## (NH4)2Co(SO4)2(H2O)6 (at 589 nm, Tutton's salt, least principal value)
Measured results
refractive index: 1.4902

## Be2(OH)BO3 (Pbca, at 589 nm, hambergite, middle principal value)
Measured results
refractive index: 1.5908

## K2FeCl5(H2O) (at 589 nm, erythrosiderite, single tabulated value)
Measured results
refractive index: 1.75

## CaF2 (at 248 nm)
Measured results
refractive index: 1.4679

## FeAl2(PO4)2(OH)2(H2O)6 (P-1, at 589 nm, vauxite, least principal value)
Measured results
refractive index: 1.551

## NaAlSi3O8 (at 589 nm, albite, least principal value)
Measured results
refractive index: 1.531

## ZnO (at 587.56 nm, in the basal plane)
Measured results
refractive index: 2.0034

## HgS (at 589 nm, cinnabar)
Measured results
refractive index: 2.854